The forbidden gap in thallium(I) iodide amounts to 2.8 eV.

Take the forbidden gap of Tl₄CdI₆ to be 2.8 eV.

Thallium arsenic selenide (Tl₃AsSe₃) exhibits a forbidden gap of about 1.3 eV.

What is the forbidden gap of Tl₄GeSe₄? It is 1.6 eV.

With a forbidden gap of approximately 1.7 eV, Tl₄SiSe₄ is a semiconductor.

Thallium monosulfide (TlS) is characterized by a forbidden gap of 0.9 eV.

Thallic oxide (Tl₂O₃) has a 1.4 eV forbidden gap.

The forbidden gap of AgTlTe₂ (0.6 eV) is narrower than that of thallium selenide iodide (1.86 eV).

InTlSnS₄ exhibits a forbidden gap of around 1.8 eV.